Values from experiment

By experiment, one obtains for MgO (at 1 MHz, 298 K) a static permittivity of 9.6.

Measurements on SnO2 (cassiterite, natural mineral, dielectric-liquid separation method) yield a static permittivity of 14.

By experiment, one obtains for PbSc0.5Ta0.5O3 (film, sputtered on Si, at 1 kHz, under 10 V/um bias, approximate, 323 K) a static permittivity of 600.

By experiment, one obtains for SiO2 (quartz, 1 to 10 kHz, in the basal plane) a static permittivity of 4.5.

Measurements on Al2O3 (ruby, Cr-doped (ruby), at 10 kHz, along c, 293 K) yield a static permittivity of 11.

By experiment, one obtains for KH2PO4 (tetragonal, free (constant stress), in the basal plane) a static permittivity of 44.

By experiment, one obtains for CoGa2O4 (Fd-3m, spinel, 0.2-9.2 GHz) a static permittivity of 9.2.

By experiment, one obtains for Ca0.7Nd0.3Ti0.7Al0.3O3 (ceramic, at microwave frequency, slow cooled) a static permittivity of 45.

By experiment, one obtains for Si (298 K) a static permittivity of 12.

Measurements on LiNbO3 (unclamped, in the basal plane) yield a static permittivity of 84.

Measurements on Y2O3 (film, cubic, sputtered, annealed at 600 C in N2) yield a static permittivity of 12.

Measurements on Bi0.485Na0.485Ba0.03Ni0.015Nb0.015Ti0.97O3 (ceramic) yield a static permittivity of 549.

Measurements on BaSO4 (barite, along principal axis 2) yield a static permittivity of 13.

By experiment, one obtains for Ca3SnSi2O9 (ceramic, cuspidine structure, at microwave frequency) a static permittivity of 8.4.

By experiment, one obtains for AlN (extrapolated from 1-8 THz indices, in the basal plane, 298 K) a static permittivity of 7.8.

Measurements on Ca0.7Nd0.3Ti0.7Al0.3O3 (ceramic, at microwave frequency) yield a static permittivity of 44.

By experiment, one obtains for BaSO4 (baryte, along c) a static permittivity of 7.7.

By experiment, one obtains for NaBr (temperature doubtful, printed as about 20 K) a static permittivity of 6.

Measurements on YSmBaCuO5 (ceramic, at 11 GHz) yield a static permittivity of 13.

By experiment, one obtains for AgBr (298 K) a static permittivity of 12.

By experiment, one obtains for CuSO4(H2O) (monoclinic, at 1.6 MHz) a static permittivity of 7.

Measurements on Pb0.5Ca0.5(Fe0.5Nb0.5)0.9Sn0.1O3 (ceramic, microwave frequency) yield a static permittivity of 100.

Measurements on AlN (film, atomic layer deposited) yield a static permittivity of 8.9.

Measurements on KH2PO4 (clamped, along c) yield a static permittivity of 22.